Measured properties

Th0.977Ca0.023O1.977 (ceramic, ThO2 + 0.5 wt% CaO, sintered, 773 K) by measurement -> Young's modulus 221.9 GPa
NbN (film, cubic, epitaxial (001) film on MgO, derived from measured stiffnesses, along [110]) by measurement -> Young's modulus 357 GPa
Al2O3 (ceramic, sintered body, density not fully theoretical, 1273 K) by measurement -> Young's modulus 309.89 GPa
ZrB2 (ceramic, 99.4% dense, 0.5 wt% C sintering aid, 298 K) by measurement -> Young's modulus 524 GPa
BN (ceramic, along a, 973 K) by measurement -> Young's modulus 10.6 GPa
ZrC (298 K) by measurement -> Young's modulus 395 GPa
Mo (fibre) by measurement -> Young's modulus 358.5 GPa
MgF2 (ceramic, tetragonal) by measurement -> Young's modulus 117 GPa
BP (film, sputtered about 300 nm film on substrate, PH3 flow 6 sccm, contains cubic BP microcrystals) by measurement -> Young's modulus 259.39 GPa
TiO2 (P42/mnm, polycrystal, rutile, 298 K) by measurement -> Young's modulus 282 GPa
Ni (unmagnetised, soft, 293 K) by measurement -> Young's modulus 199.5 GPa
WC by measurement -> Young's modulus 731 GPa
W (Im-3m, bcc, approximate, commercially pure metal, 294 K) by measurement -> Young's modulus 414 GPa
Si (film, polycrystalline LPCVD film, annealed 2 h at 1100 C) by measurement -> Young's modulus 162 GPa
MgAl2O4 (Fd-3m, ceramic, spinel, optical grade, 293 K) by measurement -> Young's modulus 260 GPa
Al (soft, 99.99% pure) by measurement -> Young's modulus 67 GPa
SiC (ceramic, sintered, bulk density 3140 kg/m3) by measurement -> Young's modulus 428 GPa
TiB2 (P6/mmm, polycrystal, AlB2 type, approximate value, 298 K) by measurement -> Young's modulus 560 GPa
SiO2 (amorphous, fiber) by measurement -> Young's modulus 73.5 GPa
Pt0.697Ir0.303 (673 K) by measurement -> Young's modulus 240.8 GPa
Al (bonding wire) by measurement -> Young's modulus 68 GPa
Ti (polycrystal, commercial purity, unalloyed grades, 700 K) by measurement -> Young's modulus 77.2 GPa
Sc3AlN (cubic) by measurement -> Young's modulus 249 GPa
Cu (polycrystal, random orientation) by measurement -> Young's modulus 125 GPa
SiO2 (amorphous, film, thermal oxide) by measurement -> Young's modulus 74 GPa
BeO (ceramic, porosity 0-5%, 294 K) by measurement -> Young's modulus 310 GPa
Cu (soft, 293 K) by measurement -> Young's modulus 120 GPa
B4C (ceramic, commercial tile, manufacturer's static value) by measurement -> Young's modulus 450 GPa
Cu (polycrystal, cold-rolled and recrystallised textured sheet, along 45 deg to rolling direction) by measurement -> Young's modulus 120.1 GPa
Cu (commercial-purity copper CW004A) by measurement -> Young's modulus 130 GPa
C (graphite, whisker, along fibre axis) by measurement -> Young's modulus 676 GPa
Ni (wire or whisker, 298 K) by measurement -> Young's modulus 210 GPa